Measured properties

Task: give the experimental result for NiO (film, epitaxial film on AlGaN/GaN, along [111]).
Answer: static permittivity 11.7

Task: give the experimental result for KCl (Fm-3m, NaCl structure, at 1 MHz, 294 K).
Answer: static permittivity 4.8

Q: What static permittivity has been measured for Ba3MgTa2O9 (ceramic, at microwave frequencies, sintered 1600 C 50 h)?
A: 25.

Task: give the experimental result for SrTiO3 (tetragonal, along polar axis, 10 K).
Answer: static permittivity 22500

Q: What static permittivity has been measured for CsCl (Pm-3m, CsCl structure, 350 K)?
A: 7.03.

Q: What static permittivity has been measured for AlO(OH) (diaspore, at radio frequency, along a)?
A: 7.7.

Q: What static permittivity has been measured for Pr0.1Gd0.9TiNbO6 (ceramic, microwave frequency)?
A: 21.

Q: What static permittivity has been measured for Al2O3 (ceramic, 99 wt% alumina, at 1 kHz)?
A: 9.8.

Task: give the experimental result for MgO (periclase, 100 Hz to 100 MHz, 298 K).
Answer: static permittivity 9.65

Task: give the experimental result for Pb0.875Sr0.125(Zr0.53Ti0.47)O3 (ceramic, eps33 at constant stress, poled ceramic, 298 K).
Answer: static permittivity 1237

Q: What static permittivity has been measured for SrTiO3 (film, at 1 GHz, approximate, epitaxial composition-spread film on LaAlO3)?
A: 150.

Q: What static permittivity has been measured for BaZr0.2Ti0.8O3 (ceramic, spark plasma sintered, annealed at 1300 C)?
A: 1204.